Reported measurements

Task: give the experimental result for Cs2SO4 (I).
Answer: heat of fusion 36 kJ/mol

Q: What heat of fusion has been measured for TeF4?
A: 27 kJ/mol.